Reported measurements

compound, source, unit cell
"WO3 (P4/ncc, α (tetragonal, P4/ncc), 1100 K)", lab-measured, "a = 5.289 Å, c = 7.863 Å"
"ReO3 (Pm-3m, ReO3 type)", lab-measured, a = 3.734 Å